{"formula": "Mg (573 K)", "source": "lab-measured", "thermal conductivity [W/(m K)]": 150}
{"formula": "Al2O3 (crystalline, 373 K)", "source": "lab-measured", "thermal conductivity [W/(m K)]": 29}
{"formula": "KH2PO4 (tetragonal, along c, 298 K)", "source": "lab-measured", "thermal conductivity [W/(m K)]": 1.3}
{"formula": "Pt (pure, 293 K)", "source": "lab-measured", "thermal conductivity [W/(m K)]": 71}
{"formula": "SiC (ceramic, sintered, 1273 K)", "source": "lab-measured", "thermal conductivity [W/(m K)]": 35.7}
{"formula": "Al2O3 (ceramic, sintered, density 3.85 g/cm3, 293 K)", "source": "lab-measured", "thermal conductivity [W/(m K)]": 28}
{"formula": "Zr (P63/mmc, hcp, 298 K)", "source": "lab-measured", "thermal conductivity [W/(m K)]": 21}
{"formula": "BeO (typical value, 1473.2 K)", "source": "lab-measured", "thermal conductivity [W/(m K)]": 22}
{"formula": "Fe (pure iron, 298 K)", "source": "lab-measured", "thermal conductivity [W/(m K)]": 75.3}
{"formula": "Ag (300 K)", "source": "lab-measured", "thermal conductivity [W/(m K)]": 407.1}
{"formula": "Ta (commercial purity, 298 K)", "source": "lab-measured", "thermal conductivity [W/(m K)]": 54.4}
{"formula": "ZrP2O7 (ceramic, about 96% dense, pressureless sintered, 298 K)", "source": "lab-measured", "thermal conductivity [W/(m K)]": 0.95}
{"formula": "Ag (very pure, constant over range, 173 to 373 K)", "source": "lab-measured", "thermal conductivity [W/(m K)]": 418}
{"formula": "CaLa18S28 (I-43d, ceramic, Th3P4 type, 90 La2S3:10 CaS composition, 300 K)", "source": "lab-measured", "thermal conductivity [W/(m K)]": 1.7}
{"formula": "YAlO3 (Pnma, orthorhombic perovskite, Nd-doped laser crystal, 298 K)", "source": "lab-measured", "thermal conductivity [W/(m K)]": 11}
{"formula": "Al2O3 (R-3c, ceramic, α (corundum), 99.9% pure, 373 K)", "source": "lab-measured", "thermal conductivity [W/(m K)]": 28.5}
{"formula": "ZrO2 (ceramic, cubic)", "source": "lab-measured", "thermal conductivity [W/(m K)]": 2.09}
{"formula": "Cr (173 K)", "source": "lab-measured", "thermal conductivity [W/(m K)]": 120}
{"formula": "Ni (99.9% pure, 293 K)", "source": "lab-measured", "thermal conductivity [W/(m K)]": 90}
{"formula": "GdVO4 (doped with 2% Yb, in the basal plane)", "source": "lab-measured", "thermal conductivity [W/(m K)]": 7.1}
{"formula": "AlN (ceramic, sintered with 3% YF3 additive, 1600 C for 48 h)", "source": "lab-measured", "thermal conductivity [W/(m K)]": 240}
{"formula": "Y2O3 (cubic, 1273 K)", "source": "lab-measured", "thermal conductivity [W/(m K)]": 3.12}
{"formula": "MgSiO3 (perovskite, dense body, 300 K)", "source": "lab-measured", "thermal conductivity [W/(m K)]": 5.1}
{"formula": "UO2 (ceramic, corrected to zero porosity, 1273 K)", "source": "lab-measured", "thermal conductivity [W/(m K)]": 3.412}